Researchers measured Mg2SiO4 (Fd-3m, spinel, thermal gamma from thermochemical data) and found that its Grüneisen parameter is 1.2.

Researchers measured InAs (high-temperature value) and found that its Grüneisen parameter is 0.57.

Researchers measured BaO and found that its Grüneisen parameter is 1.56.

When Ta is measured, the Grüneisen parameter is 1.68.

Researchers measured LiBr and found that its Grüneisen parameter is 1.94.

When MgF2 (298 K) is measured, the Grüneisen parameter is 1.02.

Researchers measured La1.85Sr0.15CuO4 (293 K) and found that its Grüneisen parameter is 1.6.

When MgAl2O4 (thermodynamic gamma) is measured, the Grüneisen parameter is 1.4.

Researchers measured KI (polycrystal, lattice part, low-temperature limit) and found that its Grüneisen parameter is 0.28.

When Fe (at normal volume (V/V0 = 1)) is measured, the Grüneisen parameter is 1.68.

When Bi2Te3 (in the basal plane, 300 K) is measured, the Grüneisen parameter is 1.17.

When Si (high-temperature limit, 1000 K) is measured, the Grüneisen parameter is 0.56.

When KCl is measured, the Grüneisen parameter is 1.34.

When Co (hexagonal) is measured, the Grüneisen parameter is 2.37.

When C (diamond, derived from expansion, compressibility and heat capacity) is measured, the Grüneisen parameter is 1.1.

Researchers measured Ag (at normal volume (V/V0 = 1)) and found that its Grüneisen parameter is 2.47.

Researchers measured NaBr (Fm-3m, NaCl structure) and found that its Grüneisen parameter is 1.65.

When MgO (Fm-3m, periclase) is measured, the Grüneisen parameter is 1.32.

When Al2O3 (R-3c, α-Al2O3, 300 K) is measured, the Grüneisen parameter is 1.254.

When Mg1.8Fe0.2SiO4 (Pnma, olivine, 300 K) is measured, the Grüneisen parameter is 1.25.

Researchers measured Ni and found that its Grüneisen parameter is 1.93.

When Ni is measured, the Grüneisen parameter is 2.

When NaCl is measured, the Grüneisen parameter is 1.52.

When LiBr (Fm-3m, NaCl structure, thermodynamic, 298 K) is measured, the Grüneisen parameter is 1.88.

When Zr (hexagonal, anisotropic component, strain perpendicular to c, in the basal plane, 300 K) is measured, the Grüneisen parameter is 0.86.

When Al (fcc) is measured, the Grüneisen parameter is 2.17.

Researchers measured Pd (close-packed) and found that its Grüneisen parameter is 2.2.

When V (298 K) is measured, the Grüneisen parameter is 1.2.

When N2 (Pa-3, α, 20 K) is measured, the Grüneisen parameter is 2.13.

Researchers measured Be (derived from tabulated expansion, bulk modulus, density and specific heat) and found that its Grüneisen parameter is 1.366.

Researchers measured Ar (solid) and found that its Grüneisen parameter is 2.74.

Researchers measured CsI (CsCl type, 80 K) and found that its Grüneisen parameter is 2.